| compound | unit cell, experimental |
|---|---|
| Ti (Im-3m, bcc, 1173 K) | a = 3.312 Å |
| Pr3Se2SiN3 (trigonal) | a = 18.924 Å, c = 10.373 Å |
| Ba2Co3F10 | a = 18.54 Å, b = 6.02 Å, c = 7.75 Å |
| Pr2O2Te | a = 4.06 Å, c = 12.83 Å |
| Na2In2GeS6 (monoclinic) | a = 12.169 Å |
| TlAs5S8 (bernardite) | a = 15.647 Å, b = 8.038 Å, c = 10.75 Å |
| Rh (fcc) | a = 3.8 Å |
| Ti2GaGe3 (ZrSi2 type) | a = 3.69 Å, b = 14.09 Å, c = 3.67 Å |